Measured properties

In the laboratory, CoAlFeO4 shows a Curie temperature of 420 K. According to lab measurements, MnSi (P213, film, B20, 60 nm (111)-textured single-phase film on Si(111), in 15 kOe; higher than bulk) has a Curie temperature of 43 K. According to lab measurements, Y2.7Ce0.3Fe5O12 (Ia-3d, powder, garnet, ferrimagnetic Néel temperature) has a Curie temperature of 580 K. In the laboratory, GdPt2 shows a Curie temperature of 22 K. In the laboratory, Pd2MnSb (Fm-3m, Heusler) shows a Curie temperature of 251 K. In the laboratory, Co2TiGa shows a Curie temperature of 130 K. According to lab measurements, LaFe4As12 (polycrystal, filled skutterudite) has a Curie temperature of 5.2 K. According to lab measurements, Sn0.95Co0.05O2 (film, dilute doped film, impurity phases not excluded) has a Curie temperature of 650 K. According to lab measurements, Ni2MnGa (Heusler) has a Curie temperature of 373 K. According to lab measurements, Y3Fe5O12 (garnet) has a Curie temperature of 523 K. According to lab measurements, MnAs (first-order transition) has a Curie temperature of 318 K. According to lab measurements, FePd1.6Pt1.4 (approximate) has a Curie temperature of 270 K.